According to lab measurements, Mo5Si3 has a Seebeck coefficient of 2 μV/K.

In the laboratory, Mg2Sn0.733Ge0.132Si0.12Sb0.015 (polycrystal, 2e+20 carriers per cm³, n-type, Sb-doped, hot-pressed) shows a Seebeck coefficient of -141 μV/K.

According to lab measurements, YbRh2Si2 (approximate value at the thermopower minimum, 80 K) has a Seebeck coefficient of -60 μV/K.

In the laboratory, Nb0.99Zr0.01 (polycrystal, high-purity wire, annealed at 1000 C, 280 K) shows a Seebeck coefficient of -0.5 μV/K.

According to lab measurements, Cu2SnTe3 (metallic, 298 K) has a Seebeck coefficient of 6 μV/K.

In the laboratory, BaCuTeF (P4/nmm, film, 1e+20 carriers per cm³, p-type epitaxial film, 298 K) shows a Seebeck coefficient of 90 μV/K.

In the laboratory, Pt (1000 K) shows a Seebeck coefficient of -17.86 μV/K.

In the laboratory, La (polycrystal, at the melting point, 1193 K) shows a Seebeck coefficient of -1.5 μV/K.

In the laboratory, Bi2S2.91Cl0.09 (Pnma, polycrystal, 2.2e+19 carriers per cm³, orthorhombic, n-type, textured, SPS-sintered, >90% dense, measured perpendicular to pressing direction, 298 K) shows a Seebeck coefficient of -113 μV/K.

In the laboratory, Ag (473 K) shows a Seebeck coefficient of 2.5 μV/K.

In the laboratory, Sr (older Pb reference scale, 300 K) shows a Seebeck coefficient of 1.1 μV/K.

In the laboratory, VO2 (metallic, rutile, in the basal plane, 348 K) shows a Seebeck coefficient of -23.1 μV/K.

In the laboratory, CdIn2Se1.6Te2.4 (n-type, Hall coefficient -10 cm3/C, 300 K) shows a Seebeck coefficient of -300 μV/K.

In the laboratory, La (100 K) shows a Seebeck coefficient of 0.1 μV/K.

In the laboratory, Mg2Sn (1.8e+20 carriers per cm³, n-type, doped, nominal composition) shows a Seebeck coefficient of -115 μV/K.

According to lab measurements, Zr (polycrystal, 800 K) has a Seebeck coefficient of -6 μV/K.

According to lab measurements, Bi has a Seebeck coefficient of -80 μV/K.

According to lab measurements, Al64Cu23Fe13 (icosahedral quasicrystal, along threefold axis, 50 K) has a Seebeck coefficient of -13.2 μV/K.

In the laboratory, Si (1e+18 carriers per cm³, p-type, B-doped, density is acceptor concentration) shows a Seebeck coefficient of 1000 μV/K.

In the laboratory, CoP1.5As1.5 (Im-3, polycrystal, 5.1e+18 carriers per cm³, skutterudite, p-type, hot-pressed, 86.5% dense, 90-95% skutterudite phase, 298 K) shows a Seebeck coefficient of 89 μV/K.

In the laboratory, PbTe (polycrystal, 6.2e+18 carriers per cm³, p-type, Ag-doped, spark plasma sintered, 100 nm to 1 um grains, 95% dense, 298 K) shows a Seebeck coefficient of 207 μV/K.

According to lab measurements, La4Sb3 (298 K) has a Seebeck coefficient of -5.2 μV/K.

In the laboratory, Hg2.82AsF6 (in the basal plane, 298 K) shows a Seebeck coefficient of 1.5 μV/K.

In the laboratory, CdIn2Se4 (n-type, Hall coefficient -0.5 cm3/C, 300 K) shows a Seebeck coefficient of -100 μV/K.